Values from experiment

## Ti (wire)
Measured results
density: 4.5 g/cm³

## Mn5(VO4)2(OH)4 (C2/m, reppiaite, calculated from X-ray cell)
Measured results
density: 3.846 g/cm³

## Pb2Bi0.2Nb2O7.3 (pyrochlore superlattice)
Measured results
density: 7.66 g/cm³

## Mg2CdCl6(H2O)12 (P31c)
Measured results
density: 1.967 g/cm³

## Pu0.934Ga0.066 (δ, 298 K)
Measured results
density: 15.657 g/cm³

## Si (fcc, 293 K)
Measured results
density: 2.33 g/cm³

## H2O (R-3, ice II, high-pressure phase held at 1 atm, 98 K)
Measured results
density: 1.17 g/cm³

## NaIO4(H2O)3 (hexagonal, 298 K)
Measured results
density: 3.22 g/cm³

## CeO2 (cubic)
Measured results
density: 7.3 g/cm³

## CaB6O9(OH)2(H2O)3 (P21/c, nobleite, calculated from X-ray cell)
Measured results
density: 2.098 g/cm³

## Mg(UO2)2(AsO4)2(H2O)10 (P42/n, novacekite II, X-ray density)
Measured results
density: 3.28 g/cm³

## Mg(OH)2 (brucite, 299 K)
Measured results
density: 2.368 g/cm³

## Bi4Te2S (R-3m, joséite-B, calculated from measured cell)
Measured results
density: 8.39 g/cm³

## Pb24Sn9Fe4Sb8S56 (potosiite)
Measured results
density: 6.2 g/cm³

## Mg3Si4O10(OH)2 (talc, from specific gravity)
Measured results
density: 2.7 g/cm³

## Ag (near STP)
Measured results
density: 10.501 g/cm³

## TiB2 (ceramic, average over several tests)
Measured results
density: 4.52 g/cm³

## SiO2 (β-tridymite (hexagonal, stable 117-163 C), at the transition temperature)
Measured results
density: 2.242 g/cm³

## Fe2SiO4 (Pnma, fayalite (olivine type), X-ray density, 298 K)
Measured results
density: 4.3928 g/cm³

## Sr0.85Yb4.15Al2Sb6 (orthorhombic, calculated from X-ray cell)
Measured results
density: 6.926 g/cm³

## MgFe2O4 (Fd-3m, spinel, given as specific gravity)
Measured results
density: 4.52 g/cm³

## NaH2PO4(H2O) (293 to 298 K)
Measured results
density: 2.04 g/cm³

## Gd3Fe28.4V0.6H6.9 (C2/m, powder)
Measured results
density: 7.798 g/cm³

## Al2Si4O10(OH)2 (pyrophyllite, specific gravity of mineral)
Measured results
density: 2.8 g/cm³

## SiO2 (tridymite (orthorhombic, 100-400 °C), phase stable only above about 100 °C)
Measured results
density: 2.24 g/cm³

## Sn (α, diamond structure, 293 K)
Measured results
density: 5.769 g/cm³

## CsZnDyTe3 (orthorhombic, calculated from X-ray cell, 153 K)
Measured results
density: 5.803 g/cm³

## Ge1.57Sb10.43Te5 (trigonal, calculated from X-ray cell)
Measured results
density: 6.598 g/cm³

## Ca3Al2(SiO4)3 (grossular garnet, 1300 K)
Measured results
density: 3.501 g/cm³

## PbSO4 (orthorhombic)
Measured results
density: 6.34 g/cm³

## Cu5LuS4 (hexagonal)
Measured results
density: 5.77 g/cm³

## Al0.4227Ir0.2222Nb0.3550 (P63/mcm, A' phase, MgZn2 superstructure, X-ray density)
Measured results
density: 9.36 g/cm³